{"formula": "ZrO2 (film, usable 300-7000 nm)", "source": "measured", "refractive index": 2.1}
{"formula": "CuCl2(H2O)2 (at 589 nm, eriochalcite)", "source": "measured", "refractive index": 1.6}
{"formula": "Er4(SiO4)3 (at 589 nm, middle principal value)", "source": "measured", "refractive index": 1.8}
{"formula": "CdSe (at 1013.9 nm, hexagonal, along c)", "source": "measured", "refractive index": 2.6}
{"formula": "NaF", "source": "measured", "refractive index": 1.3}
{"formula": "NaCaB5O9(H2O)8 (at 589 nm, ulexite, middle principal value)", "source": "measured", "refractive index": 1.5}
{"formula": "NaB3O5(H2O)2 (at 589 nm, ameghinite, least principal value)", "source": "measured", "refractive index": 1.4}
{"formula": "K2S2O6 (at 656 nm, along c)", "source": "measured", "refractive index": 1.5}
{"formula": "NaAlSi3O8 (at 589 nm, feldspar, greatest principal value)", "source": "measured", "refractive index": 1.5}
{"formula": "C (Fd-3m, diamond, typical value)", "source": "measured", "refractive index": 2.4}
{"formula": "K3Na(SO4)2 (at 589 nm, aphthitalite, in the basal plane)", "source": "measured", "refractive index": 1.5}
{"formula": "(NH4)2SO4 (at 431 nm, middle principal value, 353 K)", "source": "measured", "refractive index": 1.5}
{"formula": "Ca5(PO4)3Cl (at 589 nm, chlorapatite, synthetic, in the basal plane)", "source": "measured", "refractive index": 1.7}
{"formula": "Na2Ca2(CO3)3 (Amm2, at 589 nm, shortite, greatest principal value)", "source": "measured", "refractive index": 1.6}
{"formula": "Mg4(CO3)3(OH)2(H2O)3 (at 589 nm, hydromagnesite, least principal value)", "source": "measured", "refractive index": 1.5}
{"formula": "NaAlSi3O8 (albite, natural, Ab99.5 An0.5, middle principal value)", "source": "measured", "refractive index": 1.5}